Laboratory data

- PbSe (evaluated from fit to measured data, 298.15 K): heat capacity (experimental) 50.6 J/(mol K)
- Co (298 K): heat capacity (experimental) 25.9 J/(mol K)